Laboratory data

composition	hole mass (measured) [m_e]
ZnO (P63mc, wurtzite, A valence band, along c)	0.59
ZnO (overall value)	0.59
CdS (P63mc, wurtzite, in the basal plane)	0.7
GaP (F-43m, zincblende, density-of-states, heavy holes)	0.52
Si (density-of-states, 4.2 K)	0.591
GaSb (heavy holes)	0.34
Ge (average over warped band, light holes)	0.04
CdSe (perpendicular mass, used for density of states, in the basal plane)	0.41
SiC (P63mc, 4H)	0.94
PbTe (300 K)	0.29
GaN (P63mc, wurtzite, heavy holes, 298 K)	0.8
InSb (zincblende, heavy hole, along [110], 20 K)	0.42
InAs (heavy holes)	0.6
SiC (α)	1.2
GaAs (F-43m, zinc blende, heavy holes, 300 K)	0.48
GaSb (F-43m, zincblende, heavy holes)	0.3